KBr (Fm-3m, NaCl structure, 298 K) | experimental | thermal conductivity 3.8 W/(m K)
U (α, 900 K) | experimental | thermal conductivity 41.3 W/(m K)